Reported measurements

Experiment gives BaTiO3 (tetragonal, 4mm, along a) a static permittivity of 3600. Experiment gives LiNbO3 (along 163° rotated y) a static permittivity of 42.9. Experiments find that Ba3ZnTa2O9 (ceramic, perovskite, at 11.4 GHz, 1 mol% Mn added) has a static permittivity of 30. Experiments find that (K0.5Na0.5)0.97Li0.03(Nb0.9Ta0.1)O3 (ceramic, clamped, poled ceramic, 33 component, along c) has a static permittivity of 890.